Experimental results

In the laboratory, Mn (bulk heat of sublimation) shows a cohesive energy of 283.3 kJ/mol.
In the laboratory, Cu (heat of atomization at 298 K, 298 K) shows a cohesive energy of 343 kJ/mol.
In the laboratory, Ge (heat of atomization at 298 K, 298 K) shows a cohesive energy of 372 kJ/mol.
In the laboratory, Ba (0 K) shows a cohesive energy of 180.7 kJ/mol.
According to lab measurements, Nb (enthalpy of atomization) has a cohesive energy of 724 kJ/mol.
According to lab measurements, Cu (fcc, sublimation enthalpy) has a cohesive energy of 339 kJ/mol.
According to lab measurements, Na (atomisation enthalpy) has a cohesive energy of 109 kJ/mol.
According to lab measurements, La (enthalpy of atomisation at 298 K, 298 K) has a cohesive energy of 429.7 kJ/mol.